Reported measurements

Experiment gives CaMgSi2O6 (diopside) an elastic constant C15 of 19.3 GPa.
Experiments find that Na0.396K0.005Mg0.537Ca0.550Fe0.072Cr0.022Ti0.007Mn0.001Al0.433Si1.971O6 (omphacite, hydrous, ~710 ppm water, 298 K) has an elastic constant C15 of 8 GPa.